{"formula": "Ti", "source": "measured", "linear thermal expansion coefficient [10⁻⁶/K]": 8.1}
{"formula": "Cr3C2 (ceramic)", "source": "measured", "linear thermal expansion coefficient [10⁻⁶/K]": 9.8}